Measured properties

Experiment gives Ce (Fm-3m, γ, fcc, 293 K) a unit cell of a = 5.158 Å. Experiment gives Mg5(SiO4)2F2 (chondrodite) a unit cell of a = 4.728 Å, b = 10.254 Å, c = 7.84 Å. Experiment gives Pr3Ni2B2N3 (tetragonal) a unit cell of a = 3.62 Å, c = 20.51 Å. Experiment gives Ta (P-421m, β) a unit cell of a = 10.211 Å, c = 5.306 Å.